Table 3. Gap of some solids
Material	E_g (eV)
indium monoselenide	1.25
palladium diselenide	0.4